Values from experiment

In the laboratory, CdTe (zincblende, 4 K) shows a zone-centre TO phonon of 17.4 meV. In the laboratory, Ga0.47In0.53As (F-43m, zincblende) shows a zone-centre TO phonon of 28 meV. In the laboratory, PbS (Fm-3m, cubic) shows a zone-centre TO phonon of 8.2 meV. According to lab measurements, CuCl (F-43m, zincblende, 4 K) has a zone-centre TO phonon of 20.2 meV. In the laboratory, Ga0.5In0.5As (film, GaAs-like mode, 300 K) shows a zone-centre TO phonon of 31.7 meV. According to lab measurements, CdS (P63mc, wurtzite, 298 K) has a zone-centre TO phonon of 29 meV. In the laboratory, InP (F-43m, zincblende) shows a zone-centre TO phonon of 37 meV. According to lab measurements, InAs0.85Sb0.15 (polycrystal, TO1 mode, 300 K) has a zone-centre TO phonon of 28.5 meV. According to lab measurements, InAs (F-43m, zincblende) has a zone-centre TO phonon of 27.5 meV. In the laboratory, ZnSe (P63mc, wurtzite, 4 K) shows a zone-centre TO phonon of 25.6 meV. In the laboratory, CdS (P63mc, wurtzite, 4 K) shows a zone-centre TO phonon of 30 meV. In the laboratory, Ga0.79Al0.21As (AlAs-like mode, 300 K) shows a zone-centre TO phonon of 43.65 meV.